Reported measurements

Si (microwave frequencies) by measurement -> static permittivity 11.7